Values from experiment

formula	unit cell (experimental)
Ho2Co7B3 (P6/mmm, 298 K)	a = 5.033 Å